Laboratory data

Measurements on Al3Dy (P63/mmc, low-temperature, TiNi3 type) yield a unit cell of a = 6.09 Å, c = 9.53 Å.
Measurements on YbRh2Si2 yield a unit cell of a = 4.01 Å, c = 9.84 Å.
By experiment, one obtains for SnBi4Se7 (trigonal) a unit cell of a = 4.19 Å.
Measurements on CsBa2SnS4Cl (β, tetragonal) yield a unit cell of a = 8.49 Å, c = 14.34 Å.